{"formula": "KAl11O17 (P63/mmc, β-alumina, stoichiometric, approximate value)", "source": "experimental", "unit cell": "c = 22.68 Å"}
{"formula": "Zn0.98Ti0.02O (P63mc, powder, wurtzite)", "source": "experimental", "unit cell": "c = 5.203 Å"}
{"formula": "AlP (F-43m, zincblende, 300 K)", "source": "experimental", "unit cell": "a = 5.462 Å"}
{"formula": "CuFeS2 (tetragonal)", "source": "experimental", "unit cell": "a = 5.28 Å, c = 10.409 Å"}
{"formula": "CaPd2P2 (I4/mmm, powder, ThCr2Si2 type)", "source": "experimental", "unit cell": "a = 4.147 Å"}
{"formula": "WS1.9", "source": "experimental", "unit cell": "a = 3.16 Å, c = 12.3 Å"}
{"formula": "CoSi2 (cubic)", "source": "experimental", "unit cell": "a = 5.37 Å"}
{"formula": "BaTi4O9 (orthorhombic)", "source": "experimental", "unit cell": "a = 14.53 Å, c = 6.29 Å"}
{"formula": "NiAl2O4 (Fd-3m, powder, spinel, quenched from 1273 K, 294 K)", "source": "experimental", "unit cell": "a = 8.048 Å"}
{"formula": "Mn4Mg(AsO4)2(OH)4(H2O)4 (akrochordite)", "source": "experimental", "unit cell": "a = 6.832 Å, b = 17.627 Å, c = 5.682 Å"}
{"formula": "LiNH2 (I-4, tetragonal)", "source": "experimental", "unit cell": "a = 5.01 Å, c = 10.22 Å"}
{"formula": "Cr13Fe7O30 (R-3c, film, Cr2O3 type, oxide scale grown on FeNiCrCoAl alloy at 900 C)", "source": "experimental", "unit cell": "a = 4.986 Å, c = 13.646 Å"}